Reported measurements

By experiment, one obtains for NH4HSO4 (III, to phase II, 430 K) a transition pressure of 0.39 GPa.

Measurements on ZnTe (F-43m, powder, zinc blende, to high pressure phase I, hexagonal cell) yield a transition pressure of 9.6 GPa.

By experiment, one obtains for CuFeS2 (I-42d, chalcopyrite, first-order, about 10% volume reduction, 298 K) a transition pressure of 6.5 GPa.

By experiment, one obtains for Fe (bcc, to hcp; average of hcp-in on loading and bcc-in on unloading, 298 K) a transition pressure of 14 GPa.

By experiment, one obtains for CdTe (to NaCl structure) a transition pressure of 3.3 GPa.

Measurements on RuO2 (P42/mnm, rutile, to orthorhombic CaCl2 structure) yield a transition pressure of 12 GPa.

Measurements on PbHfO3 (tetragonal (II), to orthorhombic phase III, approximate) yield a transition pressure of 15 GPa.

Measurements on CdS (ZnS type, to NaCl or NiAs type (coordination 4 to 6)) yield a transition pressure of 2.6 GPa.

Measurements on ZnS (F-43m, zincblende, to rock-salt) yield a transition pressure of 18 GPa.

By experiment, one obtains for In2O3 (Ia-3, bixbyite, to Rh2O3-II type) a transition pressure of 31 GPa.

By experiment, one obtains for YH3 (hcp, to fcc structure) a transition pressure of 12 GPa.

Measurements on Fe0.98O (Fm-3m, powder, NaCl-type cubic (B1), to rhombohedral, hydrostatic (neon medium), 400 K) yield a transition pressure of 23 GPa.

Measurements on CaAl2Si2O8 (P-1, anorthite, P-1, to I-1 structure, second-order, partly disordered by heating (Qod = 0.78)) yield a transition pressure of 4.8 GPa.

Measurements on KNO3 yield a transition pressure of 0.36 GPa.

Measurements on P (Cmce, A17, to rhombohedral A7) yield a transition pressure of 5.5 GPa.

By experiment, one obtains for Zn4Si2O7(OH)2(H2O) (hemimorphite, to high-pressure phase, approximate) a transition pressure of 2.5 GPa.

By experiment, one obtains for KNO3 (II, to III, 398.35 K) a transition pressure of 0.025 GPa.

By experiment, one obtains for HfO2 (orthorhombic I, to orthorhombic II (cotunnite type), on compression, sluggish, 298 K) a transition pressure of 26 GPa.

Measurements on Si (beta-Sn, to simple hexagonal Si V, approximate) yield a transition pressure of 16 GPa.

By experiment, one obtains for Rb (to Rb-II, 300 K) a transition pressure of 7 GPa.

Measurements on GaAs (F-43m, film, zincblende, to opaque high-pressure beta phase, on increasing pressure; 0.1 um layer on AlAs film, 298 K) yield a transition pressure of 17 GPa.

Measurements on V (Im-3m, bcc, to rhombohedral, approximate) yield a transition pressure of 60 GPa.

Measurements on Se (to Se-III, 300 K) yield a transition pressure of 26 GPa.

By experiment, one obtains for Mg0.5Fe0.5SiO3 (perovskite, to post-perovskite, onset of two-phase region, 2500 K) a transition pressure of 112 GPa.